By experiment, one obtains for ThGe1.5 (orthorhombic, distorted AlB2 type) a density of 9.3 g/cm³.
By experiment, one obtains for WGe2 (I4/mmm, powder, MoSi2 type, X-ray density, Ge-rich limit of homogeneity range) a density of 12 g/cm³.
Measurements on Mn2GeO4 (Pbam, δ, Sr2PbO4 type, X-ray density, quenched from high pressure) yield a density of 5.7 g/cm³.
By experiment, one obtains for Cr3C2 (orthorhombic D5_10) a density of 6.7 g/cm³.